Laboratory data

formula & method & linear thermal expansion coefficient [10⁻⁶/K] \\
\hline
SiO2 (quartz, along a, 273 to 773 K) & experiment & 22.2 \\
Cr (wrought, 298 K) & experiment & 6.2 \\
MgO (Fm-3m, periclase, 1273 K) & experiment & 13.8 \\
Al (Fm-3m, cubic) & experiment & 23.2 \\
La (α, hexagonal) & experiment & 5 \\
Al2O3 (ruby, Cr-doped (ruby), along c) & experiment & 6.7 \\
BaAl2Si2O8 (P6/mmm, hexacelsian, approximate) & experiment & 8 \\
Dy (in the basal plane, 400 K) & experiment & 6 \\
TlBr (293 to 423 K) & experiment & 57 \\
C (pyrolytic carbon, along c, 293 K) & experiment & 25 \\
Cu (273 to 873 K) & experiment & 18.48 \\
Ga (average over axes, 250 K) & experiment & 19.2 \\
Ca0.5Sr0.5Zr4P6O24 (ceramic, undried, sintered twice at 1773 K, 293 to 1073 K) & experiment & 1.52 \\
AlN (ceramic) & experiment & 2.9 \\
SrF2 (polycrystal, cast) & experiment & 21.3 \\
Be (150 K) & experiment & 3.7 \\
W (nominal value of certified reference material, 293 K) & experiment & 4 \\
B4NH (film, film on Si, 293 to 543 K) & experiment & 2.2 \\
Sr8Zn8Ge38 (Pm-3n, type-I clathrate, 300 K) & experiment & 12 \\
CeC2 (I4/mmm, CaC2 type, along c, 5 to 297 K) & experiment & 6 \\
K0.835Na0.165AlSi3O8 (microcline, along c, 273 to 373 K) & experiment & 0.49 \\
ZnSe (Irtran 4 material, 300 K) & experiment & 8 \\
Cu0.706Zn0.294 (30 wt% Zn) & experiment & 19.8 \\
SiC (P63mc, 6H) & experiment & 4.7 \\
WC & experiment & 3.8 \\
CdSe (P63mc, wurtzite, along c, 300 K) & experiment & 2.45 \\
Al (polycrystal, commercial foil) & experiment & 24 \\
Fe (ingot iron, 99.9+% purity, 273 to 373 K) & experiment & 11.7 \\
TiO2 (brookite, along c, 298 to 898 K) & experiment & 10.7 \\
Be2SiO4 (phenakite, along a, 298 to 963 K) & experiment & 5.2 \\
Al2O3 (R-3c, α, corundum (ruby), ruby, about 0.05% Cr2O3, in the basal plane, 293 to 323 K) & experiment & 5 \\
SiC (hexagonal) & experiment & 4.75 \\